Reported measurements

[lab-measured] (Pd0.995Ag0.005)0.99Fe0.01 (polycrystal): magnetic order = ferromagnetic
[lab-measured] Rb0.88Mn(Fe(CN)6)0.96(H2O)0.5 (I-4m2, powder, low-temperature phase, tetragonal, before light irradiation): magnetic order = ferromagnetic
[lab-measured] ZnCr2O4 (normal spinel): magnetic order = antiferromagnetic
[lab-measured] HoCo2B2C: magnetic order = ferromagnetic